Reported measurements

Task: give the experimental result for BaFe12O19 (powder, hexaferrite, 4f1 site, magnetic sextet, for Fe, 300 K).
Answer: quadrupole splitting 0.25 mm/s

Q: What quadrupole splitting has been measured for Fe78Si9B13 (amorphous, as-quenched, magnetically split spectrum, for Fe, 298 K)?
A: 0.037 mm/s.

Task: give the experimental result for YBa2Cu2.95Fe0.05O7 (component D-2 (Cu1 site); oxygen-loaded at 723 K, oxygen content 7-x, for Fe, 298 K).
Answer: quadrupole splitting 1.17 mm/s

Q: What quadrupole splitting has been measured for Fe2O3 (R-3c, hematite, antiferromagnetic state, for Fe, 4.2 K)?
A: 0.41 mm/s.

Q: What quadrupole splitting has been measured for Mg0.6Zn0.4Fe2O4 (Fd-3m, spinel, tetrahedral A site, magnetic sextet, for Fe, 78 K)?
A: 0.11 mm/s.

Task: give the experimental result for YBa2Cu3O7 (dilute Fe dopant, site B (Cu2 plane), oxygen content 7-δ, for Fe).
Answer: quadrupole splitting 0.41 mm/s

Q: What quadrupole splitting has been measured for Ca0.4Fe1.6Si2O6 (pyroxene, Fe2+ at M2, synthetic, for Fe, 298 K)?
A: 1.719 mm/s.

Q: What quadrupole splitting has been measured for FeSO4(H2O)7 (melanterite, for Fe)?
A: 3.2 mm/s.

Q: What quadrupole splitting has been measured for Mg0.9Fe0.1Al3BSiO9 (grandidierite, fivefold Fe2+, for Fe, 298 K)?
A: 1.73 mm/s.

Q: What quadrupole splitting has been measured for Fe3Al2Si3O12 (Ia-3d, almandine garnet, for Fe, 298 K)?
A: 3.5 mm/s.

Task: give the experimental result for UTe3O9 (for Te, 80 K).
Answer: quadrupole splitting 7.48 mm/s

Task: give the experimental result for Fe2Al4Si5O18 (cordierite, Fe2+, main doublet, representative value, for Fe, 298 K).
Answer: quadrupole splitting 2.3 mm/s

Q: What quadrupole splitting has been measured for MnFe4(PO4)3(OH)5 (frondelite, Fe3+, M1 site, 39% area, natural mineral, for Fe, 298 K)?
A: 0.26 mm/s.

Q: What quadrupole splitting has been measured for Ca2.92Mn0.02Mg0.04Al0.43Ti0.27Fe1.30Si2.80(OH)0.80O11.20 (powder, garnet, Fe3+ at octahedral Y site, for Fe, 298 K)?
A: 0.582 mm/s.

Task: give the experimental result for Pd67Fe13P20 (amorphous, for Fe).
Answer: quadrupole splitting 0.88 mm/s

Q: What quadrupole splitting has been measured for Fe4(OH)8Cl (green rust GR1, Fe(II) doublet D1, for Fe, 78 K)?
A: 2.88 mm/s.

Q: What quadrupole splitting has been measured for GdFe4Al8 (I4/mmm, ThMn12 type, for Gd)?
A: 0.85 mm/s.

Q: What quadrupole splitting has been measured for FeZn10 (P63mc, δ, site A, approximate, for Fe, 298 K)?
A: 0.51 mm/s.

Q: What quadrupole splitting has been measured for FeAl2O4 (for Fe, 295 K)?
A: 1.6 mm/s.

Q: What quadrupole splitting has been measured for Fe4N (γ', face-centre Fe site II, intensity 1, for Fe, 298 K)?
A: 0.43 mm/s.

Task: give the experimental result for SnS (for Sn, 78 K).
Answer: quadrupole splitting 0.93 mm/s

Task: give the experimental result for XeF2 (solid, for Xe).
Answer: quadrupole splitting 39.7 mm/s

Task: give the experimental result for AuSb2 (for Au).
Answer: quadrupole splitting 1.5 mm/s

Q: What quadrupole splitting has been measured for FeOOH (β, first of two doublets, for Fe, 300 K)?
A: 0.53 mm/s.

Task: give the experimental result for Be3Al2Si6O18 (P6/mcc, powder, beryl (emerald), dilute Fe3+ impurity at Be site, natural Bahia emerald, for Fe, 77 K).
Answer: quadrupole splitting 0.3 mm/s

Task: give the experimental result for Fe2Si2O6 (ferrosilite, Fe2+ at M1 site, for Fe, 298 K).
Answer: quadrupole splitting 2.48 mm/s

Task: give the experimental result for Fe3Ge (Pm-3m, cubic L1_2 (ε1), for Fe, 77 K).
Answer: quadrupole splitting 0.26 mm/s

Task: give the experimental result for Mg1.678Fe0.273Mn0.016Ca0.021Ti0.001Cr0.018Si1.982Al0.012O6 (orthopyroxene, Fe2+ at M1 site, for Fe, 80 K).
Answer: quadrupole splitting 2.62 mm/s

Q: What quadrupole splitting has been measured for Fe2SiO4 (fayalite, Fe2+ M1 site, in copper slag, for Fe)?
A: 2.68 mm/s.

Task: give the experimental result for Fe5Ge3 (P63/mmc, β, B8_2, 2c site, paramagnetic state, for Fe, 520 K).
Answer: quadrupole splitting 0.39 mm/s

Task: give the experimental result for Fe3(PO4)2(OH)3(H2O)5 (ferristrunzite, Fe3+, Fe(2) site, for Fe, 298 K).
Answer: quadrupole splitting 0.74 mm/s

Task: give the experimental result for FeO (powder, wüstite, minor phase, uncertainty 0.29, for Fe, 298 K).
Answer: quadrupole splitting 0.68 mm/s